Experimental results

Ag2Se (body-centred cubic, 443 K) by measurement -> unit cell a = 4.983 Å
K2CO3 (P63/mmc, α, 773 K) by measurement -> unit cell c = 7.3 Å
LiH (Fm-3m, rock-salt, 6LiH isotopic composition, 513 K) by measurement -> unit cell a = 4.122 Å
NiCr2O4 (polycrystal, spinel, 298 K) by measurement -> unit cell a = 8.316 Å
FeSiO3 (clinoferrosilite, 298 K) by measurement -> unit cell a = 9.709 Å, b = 9.087 Å, c = 5.228 Å
Eu1.85Ce0.15CuO4 (I4/mmm, powder, T' tetragonal, Ar-annealed, oxygen content nominal) by measurement -> unit cell a = 3.901 Å, c = 11.827 Å
Cr5O12 by measurement -> unit cell c = 8.18 Å
NbCr2 (Fd-3m, MgCu2 type) by measurement -> unit cell a = 6.986 Å
KNbO3 (Pm-3m, cubic perovskite, cubic phase, above Curie temperature) by measurement -> unit cell a = 4.021 Å
Au0.744Cu0.256 by measurement -> unit cell a = 4.004 Å
Cr2Hf (Fd-3m, C15 Cu2Mg type, marked 1200°) by measurement -> unit cell a = 7.15 Å
Mg(BH4)2 (P61, α) by measurement -> unit cell a = 10.313 Å, c = 36.921 Å
Rb2PdCl4 (P4/mmm, tetragonal) by measurement -> unit cell a = 7.228 Å, c = 4.34 Å
NaN3 (R-3m, F5_1, trigonal) by measurement -> unit cell a = 3.646 Å, c = 15.214 Å
YBa2Cu3O7 (ceramic, orthorhombic distorted perovskite, oxygen content 7-y, y not determined; sintered in O2) by measurement -> unit cell a = 3.824 Å, b = 3.889 Å, c = 11.675 Å
La2CuO4 (orthorhombic, distorted K2NiF4 type, reported as Abma, a < b) by measurement -> unit cell b = 5.409 Å
MnRe (P42/mnm, sigma) by measurement -> unit cell a = 9.23 Å, c = 4.79 Å
Cd (cph) by measurement -> unit cell a = 2.98 Å
CdTe (F-43m, zincblende, 298 K) by measurement -> unit cell a = 6.482 Å
KMnF3 (monoclinic, 78 K) by measurement -> unit cell a = 4.159 Å, b = 4.174 Å, c = 4.189 Å
CsF (Fm-3m, rock salt) by measurement -> unit cell a = 6.05 Å
MgBr2 (P-3m1, CdI2 type) by measurement -> unit cell a = 3.815 Å
PrNi4In (F-43m, MgCu4Sn type) by measurement -> unit cell a = 7.137 Å
Mg2Cu2Al5 (tetragonal) by measurement -> unit cell a = 5.71 Å, c = 7.94 Å
SrHfO3 (perovskite, cubic or pseudocubic cell) by measurement -> unit cell a = 4.08 Å
Ba0.5IrO3 (I23) by measurement -> unit cell a = 9.41 Å
Na2Ca(SO4)2(H2O)1.5 (antofagastaite) by measurement -> unit cell a = 6.46 Å, b = 6.87 Å, c = 9.469 Å
(NH4)2UF6 (γ) by measurement -> unit cell a = 16.17 Å, b = 14.07 Å, c = 11.69 Å
Cu3SbS3 (intermediate skinnerite (β)) by measurement -> unit cell a = 7.81 Å, b = 10.24 Å, c = 13.27 Å
Np2S3 (Sb2S3 type) by measurement -> unit cell a = 10.3 Å, b = 10.6 Å, c = 3.86 Å
Zn3BPO7 (β, hexagonal) by measurement -> unit cell c = 13.069 Å
Cu2Te (high-temperature fcc, sample with 35 at.% Te, 913 K) by measurement -> unit cell a = 6.11 Å